Laboratory data

- Ag (293 K): density (lab-measured) 10500 kg/m³
- Sn (I41/amd, β (white), 293 K): density (lab-measured) 7310 kg/m³
- Be: density (lab-measured) 1858 kg/m³
- Sb (R-3m, A7, alpha-arsenic type): density (lab-measured) 6600 kg/m³
- La3Ga5SiO14 (P321, langasite): density (lab-measured) 5743 kg/m³
- N2 (solid, 20 K): density (lab-measured) 1027 kg/m³
- BeB6 (tetragonal): density (lab-measured) 2330 kg/m³
- Al (fcc, solid at the melting point, 933 K): density (lab-measured) 2550 kg/m³
- AlOOH (Pnma, diaspore, α, 298 K): density (lab-measured) 3400 kg/m³
- Pb (at STP): density (lab-measured) 11300 kg/m³
- Li (100 K): density (lab-measured) 546 kg/m³
- Al2O3 (Fd-3m, γ, 298 K): density (lab-measured) 3619 kg/m³
- SiO2 (amorphous, silica glass, 500 K): density (lab-measured) 2190 kg/m³
- Fe3O4 (Fd-3m, magnetite): density (lab-measured) 5128 kg/m³
- BeO (hexagonal): density (lab-measured) 3008 kg/m³
- Si (solid at melting point, 1685 K): density (lab-measured) 2270 kg/m³
- Mg1.854Fe0.144SiO4 (Pnma, olivine): density (lab-measured) 3311 kg/m³
- UB2: density (lab-measured) 12710 kg/m³
- FeO: density (lab-measured) 5870 kg/m³
- MnO(OH) (P21/c): density (lab-measured) 4400 kg/m³
- Al (300 K): density (lab-measured) 2701 kg/m³
- LiAlSi2O6 (β-spodumene): density (lab-measured) 2350 kg/m³
- Ti (P63/mmc, polycrystal, α (hcp), commercially pure grade 2, about 99.2% Ti): density (lab-measured) 4510 kg/m³
- Pt (600 K): density (lab-measured) 21270 kg/m³
- K (293 K): density (lab-measured) 858.4 kg/m³
- W (25 um fibre): density (lab-measured) 19400 kg/m³
- Si3N4: density (lab-measured) 3270 kg/m³
- NbN: density (lab-measured) 8470 kg/m³
- TaN: density (lab-measured) 13800 kg/m³
- Fe (99.8% Fe, 298 K): density (lab-measured) 7880 kg/m³
- Fe3O4 (Fd-3m, magnetite, 293 K): density (lab-measured) 5100 kg/m³
- Sm2Si2O7 (P41, 293 K): density (lab-measured) 5672 kg/m³